Laboratory data

| composition | linear thermal expansion coefficient [10⁻⁶/K], measured |
|---|---|
| Nd0.85Fe4Sb12 (Im-3, skutterudite, 100 to 300 K) | 12.5 |
| Cu (approximate) | 18 |
| ZrC (293 to 2073 K) | 8.1 |
| SrTi4(PO4)6 (NZP type, along a, 298 to 1273 K) | 14.04 |
| Al2O3 (α (sapphire), along c, 1.9 K) | 5e-06 |
| Al (300 K) | 23.3 |
| Sn (in the basal plane, 78 to 293 K) | 14.1 |
| NH4H2AsO4 (mean from transition temperature to 25 C, along c, 216 to 298 K) | 7.6 |
| Sn (I41/amd, β, 273 K) | 19.9 |
| HoBi (300 K) | 10.5 |
| GaSb (cubic) | 6.2 |
| Si (298 K) | 2.64 |
| Cd (hcp, 273 to 373 K) | 29.4 |
| HfO2 (polycrystal, monoclinic, 298 to 1573 K) | 5.8 |
| MoAl2 | 10.1 |
| TiC (298 to 2273 K) | 8.81 |
| Ce (500 K) | 6.4 |
| Sc2Mo3O12 (average, 120 to 593 K) | -1.1 |
| GaSb (F-43m, sphalerite, 300 K) | 6.1 |
| Cr0.83Fe0.17 (film, electrodeposited, 18% Fe taken as weight percent, 293 to 1323 K) | 11.8 |
| SiC (P63mc, 4H) | 5 |
| BeO (773 K) | 9.1 |
| GaAs (F-43m, zincblende) | 5.93 |
| Zn (larger principal value) | 64 |
| BN (ceramic, hexagonal, hot-pressed, parallel to pressing direction, 1273 K) | 7.51 |
| Cu3Au (disordered, 800 K) | 20.9 |
| ZnTe (F-43m, zincblende, 300 K) | 8.2 |
| B4C (ceramic, hot pressed, 298 K) | 5.6 |
| Ga2Se3 (25 K) | 1.5 |
| MgAl2O4 (cubic, 298 K) | 7.6 |
| Pu (β (monoclinic), along principal axis III, perpendicular to b and axis I, 406 to 475 K) | 7 |
| Zn (along c, 500 K) | 60 |